Values from experiment

Measurements on Fe4C (P-43m) yield a unit cell of a = 3.878 Å.

By experiment, one obtains for CrSe (hexagonal) a unit cell of a = 3.71 Å, c = 6.03 Å.

Measurements on Au0.35Sb0.65Li (ordered Zintl phase) yield a unit cell of a = 6.428 Å.

Measurements on CaSO4 (anhydrite) yield a unit cell of a = 6.22 Å, b = 6.97 Å, c = 6.96 Å.

Measurements on La6NiGe2S14 (hexagonal) yield a unit cell of c = 5.808 Å.

Measurements on DyCoGa (TiNiSi type) yield a unit cell of a = 7.037 Å, b = 4.398 Å, c = 6.981 Å.

By experiment, one obtains for PrSi2 (α, orthorhombic) a unit cell of a = 4.23 Å, c = 13.68 Å.

By experiment, one obtains for Ca2Na6(Al2Si2O8)3(CO3)2 a unit cell of a = 12.7 Å, c = 5.17 Å.

By experiment, one obtains for Fe2RhS4 (spinel) a unit cell of a = 9.87 Å.

Measurements on CaZrO3 (orthorhombic perovskite) yield a unit cell of b = 8.01 Å.

By experiment, one obtains for Sm1.1316Fe4B4 (rare-earth sublattice subcell of composite structure, 298 K) a unit cell of c = 3.457 Å.

Measurements on La4Ge3S12 (rhombohedral, 200 K) yield a unit cell of a = 19.427 Å, c = 8.075 Å.

Measurements on Cs2NaNdCl6 (Fm-3m, cubic elpasolite, 300 K) yield a unit cell of a = 10.889 Å.

By experiment, one obtains for NaPrSi6O14 a unit cell of a = 7.682 Å, b = 15.445 Å, c = 19.724 Å.

By experiment, one obtains for Fe2Mo (P63/mmc, MgZn2 type) a unit cell of a = 4.745 Å, c = 7.734 Å.

By experiment, one obtains for LiAsO3 a unit cell of a = 10.18 Å, b = 9.43 Å, c = 5.25 Å.

By experiment, one obtains for Li3TaO4 (β (low-temperature)) a unit cell of a = 8.5 Å.

By experiment, one obtains for GeBi4Te7 (P-3m1, GeSb4Te7 type, trigonal) a unit cell of a = 4.352 Å.

By experiment, one obtains for In2Se3 (2H) a unit cell of a = 3.98 Å.

Measurements on C (β-carbyne, hexagonal) yield a unit cell of a = 8.24 Å, c = 7.68 Å.

Measurements on Ho (hcp) yield a unit cell of a = 3.578 Å.

By experiment, one obtains for CsInSnS4 (β, cubic) a unit cell of a = 13.681 Å.

Measurements on Ba11TiNb8O33 (R-3m, (ccchhccccchh) hexagonal perovskite) yield a unit cell of a = 5.786 Å, c = 77.801 Å.

By experiment, one obtains for TbCo12B6 (R-3m, SrNi12B6 type, 298 K) a unit cell of c = 7.44 Å.

By experiment, one obtains for Al2CO (wurtzite type) a unit cell of a = 3.17 Å, c = 5.06 Å.

By experiment, one obtains for Mg6Al2Si7O22(OH)2 a unit cell of a = 18.433 Å, b = 17.807 Å, c = 5.27 Å.

By experiment, one obtains for ZnFe2O4 (Fd-3m, film, cubic spinel, as-sputtered in 18 mTorr O2, nanocrystalline) a unit cell of a = 8.53 Å.

By experiment, one obtains for ZrCr2 (Fd-3m, C15, baked) a unit cell of a = 7.19 Å.

By experiment, one obtains for Zr0.97Y0.06O2.03 (ceramic, tetragonal, fluorite-type face-centred cell) a unit cell of a = 5.09 Å, c = 5.17 Å.

By experiment, one obtains for KAlSi2O6 (Ia-3d, high leucite, cubic, 898 K) a unit cell of a = 13.43 Å.

By experiment, one obtains for Cd (P63/mmc, hcp) a unit cell of a = 2.99 Å, c = 5.62 Å.

Measurements on CdTiO3 (orthorhombic perovskite (GdFeO3 type)) yield a unit cell of a = 5.305 Å, b = 5.421 Å, c = 7.618 Å.